Reported measurements

LaNi4B (subcell a0; true superstructure cell a = 6a0, 298 K) by measurement -> unit cell a = 5.118 Å
Tm9.333(SiO4)6O2 (P63/m) by measurement -> unit cell a = 9.3 Å, c = 6.666 Å
RbFeCrF6 (Fd-3m, RbNiCrF6 type) by measurement -> unit cell a = 10.274 Å
Mg12GdZn (γ 14H, precipitate in Mg alloy) by measurement -> unit cell a = 11.1 Å, c = 36.5 Å
Ca1.5GdTh0.5ZrFe4O12 (Ia-3d, cubic garnet) by measurement -> unit cell a = 12.622 Å
EuSi2 (I41/amd, ThSi2 type, along c) by measurement -> unit cell c = 13.66 Å
YBa2Cu3O7 (ceramic, orthorhombic) by measurement -> unit cell a = 3.839 Å, b = 3.889 Å, c = 11.694 Å
Be4Si2O7(OH)2 (bertrandite) by measurement -> unit cell a = 8.73 Å, b = 15.31 Å, c = 4.56 Å
Li3FeF6 (β (β-Li3VF6 type)) by measurement -> unit cell a = 14.42 Å, b = 8.67 Å, c = 10.05 Å
MoS2 (bulk) by measurement -> unit cell a = 3.16 Å
Cd (hexagonal) by measurement -> unit cell a = 2.98 Å
La1.9Sr1.1Cu2O6 (powder, tetragonal cell) by measurement -> unit cell a = 3.851 Å, c = 20.048 Å
Rb3(AlSe2)3(GeSe2)7 (monoclinic) by measurement -> unit cell a = 7.058 Å, b = 39.419 Å, c = 7.041 Å
Fe53Mo47 (P42/mnm, sigma) by measurement -> unit cell a = 9.178 Å, c = 4.794 Å
NdFe12B6 (R-3m, SrNi12B6 type, metastable, impurity phases present, 298 K) by measurement -> unit cell a = 9.586 Å, c = 7.551 Å
LiBO2 (monoclinic) by measurement -> unit cell a = 5.838 Å, b = 4.348 Å, c = 6.449 Å
PbS (film, nanostructured film, 293 K) by measurement -> unit cell a = 5.933 Å
LiZr2(PO4)3 (R-3c, powder, α, Nasicon type, 423 K) by measurement -> unit cell a = 8.855 Å, c = 22.144 Å
Ba0.82Al12O18.82 (P63/mmc) by measurement -> unit cell a = 5.582 Å, c = 22.715 Å
V3Co (Pm-3n, A15) by measurement -> unit cell a = 4.68 Å
Cr2O3 (R-3c, hexagonal) by measurement -> unit cell a = 4.954 Å
Li10.35Ge1.35P1.65S12 (tetragonal) by measurement -> unit cell a = 8.713 Å, c = 12.64 Å
Bi2Sr2CuO6 (tetragonal Bi-2201) by measurement -> unit cell a = 5.39 Å, c = 24.6 Å
AcOBr by measurement -> unit cell a = 4.28 Å, c = 7.41 Å
Hg2GeSe4 (tetragonal, low-temperature modification) by measurement -> unit cell a = 5.679 Å
LiNbO3 by measurement -> unit cell a = 5.148 Å
CsCdSmTe3 (orthorhombic) by measurement -> unit cell a = 4.547 Å, b = 16.804 Å, c = 11.895 Å
Sm2O3 (Ia-3, D5_3 (bixbyite type)) by measurement -> unit cell a = 10.87 Å
K2O (Fm-3m, fluorite or antifluorite) by measurement -> unit cell a = 6.453 Å
Ca2SiO4 (α) by measurement -> unit cell a = 5.45 Å, c = 7.03 Å
Ba2Si3O8 (monoclinic) by measurement -> unit cell b = 4.689 Å
Sc6Ni18Ge11 (Sc6Ni18Si11 type) by measurement -> unit cell a = 17.949 Å, b = 12.42 Å, c = 8.23 Å